Laboratory data

Au (298 K) was studied experimentally, and its shear modulus equals 27 GPa.
As measured, SiO2 (quartz) is found to have a shear modulus of 44 GPa.
Mo (Im-3m, bcc) was studied experimentally, and its shear modulus equals 118 GPa.
Pb (polycrystal) was studied experimentally, and its shear modulus equals 6.9 GPa.